Reported measurements

Task: give the experimental result for GaAs (average density-of-states mass).
Answer: hole mass 0.5 m_e

Task: give the experimental result for GaP (density-of-states, 300 K).
Answer: hole mass 0.54 m_e

Task: give the experimental result for Si (low temperature, heavy holes).
Answer: hole mass 0.537 m_e

Task: give the experimental result for In0.53Ga0.47As (along [001], heavy holes).
Answer: hole mass 0.465 m_e

Q: What hole mass has been measured for HgTe (heavy hole, along [111])?
A: 0.7 m_e.

Task: give the experimental result for SnS (along a).
Answer: hole mass 0.2 m_e

Q: What hole mass has been measured for Ge (Fd-3m, diamond, density-of-states, 298 K)?
A: 0.39 m_e.

Task: give the experimental result for GaAs (density-of-states (averaged over bands)).
Answer: hole mass 0.48 m_e

Task: give the experimental result for GaAs (single overall value).
Answer: hole mass 0.54 m_e

Q: What hole mass has been measured for In0.53Ga0.47As (lattice-matched to InP, light holes)?
A: 0.05 m_e.

Q: What hole mass has been measured for Cd4Sb3 (β, monoclinic)?
A: 0.35 m_e.

Task: give the experimental result for Ge (Fd-3m, diamond, B parallel to [100], light holes, 4 K).
Answer: hole mass 0.0438 m_e

Q: What hole mass has been measured for PbTe (density-of-states, all valleys, band edge, p-type, 120 K)?
A: 0.13 m_e.

Q: What hole mass has been measured for Ge (light holes)?
A: 0.05 m_e.

Task: give the experimental result for GaP (F-43m, zincblende, parallel to [111], light holes, 1.6 K).
Answer: hole mass 0.17 m_e

Task: give the experimental result for TlS (I4/mcm, tetragonal, density-of-states).
Answer: hole mass 0.11 m_e